Researchers measured La (mean of literature values, surface cleanliness less certain) and found that its work function is 3.3 eV.